Experimental results

composition, source, cohesive energy [eV per atom]
"Cl (solid, 0 K)", experimental, 1.4
SrF2, experimental, 5.3
V, experimental, 5.19
"F (solid, heat of atomization at 300 K or melting point, whichever lower)", experimental, 0.867
Fe (bcc), experimental, 4.2
Zr (0 K), experimental, 6.32
"MgO (Fm-3m, rocksalt (B1))", experimental, 5.165
Zr (heat of condensation), experimental, 6.34
"ThC (cubic, atomization energy from thermochemical data at 298 K, 298 K)", experimental, 7.35
MgO, experimental, 5.39
Be (sublimation energy), experimental, 3.38
Cr (heat of condensation), experimental, 4.11
Si, experimental, 4.42
Al (298 K), experimental, 3.27
ZnS (bulk 3D crystal), experimental, 3.18
"InAs (F-43m, zincblende)", experimental, 2.85
ScCl3, experimental, 4.45
MgO, experimental, 5.14
Mg (heat of sublimation), experimental, 1.55
Cs (0 K), experimental, 0.827
"Hf (sublimation enthalpy at 298 K, 298 K)", experimental, 6.71
SiC, experimental, 6.15
"Zr (sublimation enthalpy at 298 K, 298 K)", experimental, 6.31
TiSe2, experimental, 4.49